Ni3B7O13I (weak (parasitic) ferromagnetism onset) was studied experimentally, and its Curie temperature equals 61 K.

Ni52Mn26Ga22 (Fm-3m, L2_1, austenite) was studied experimentally, and its Curie temperature equals 368 K.

TbN (Fm-3m, NaCl type) was studied experimentally, and its Curie temperature equals 40 K.

As measured, Ce2Fe23B3 (I-43d) is found to have a Curie temperature of 613 K.

La0.7Nd0.3Fe11.5Si1.5 (Fm-3c, NaZn13 type) was studied experimentally, and its Curie temperature equals 188 K.

As measured, La0.78Ca0.22MnO3 (approximate) is found to have a Curie temperature of 190 K.

As measured, Fe17Pr2 is found to have a Curie temperature of 292 K.

Ni was studied experimentally, and its Curie temperature equals 623 K.

As measured, UPS (P4/nmm, ZrSiS type) is found to have a Curie temperature of 118 K.

As measured, In2Mn2O7 (Fd-3m, pyrochlore) is found to have a Curie temperature of 120 K.

Mn3AlN1.2 (polycrystal) was studied experimentally, and its Curie temperature equals 774 K.

As measured, Ca2CrWO6 (double perovskite) is found to have a Curie temperature of 161 K.